Experimental results

According to lab measurements, Al2(SO4)3(H2O)15.5 (at 589 nm, alunogen, natural, partly dehydrated, greatest principal value) has a refractive index of 1.47. In the laboratory, CoSO4(H2O)6 (C2/c, at 589 nm, moorhouseite, greatest principal value) shows a refractive index of 1.497. In the laboratory, Ba0.67Sr0.33Nb2O6 (at 532.1 nm, in the basal plane) shows a refractive index of 2.357. According to lab measurements, Na3K(AlSiO4)4 (P63, at 589 nm, nepheline, in the basal plane) has a refractive index of 1.537.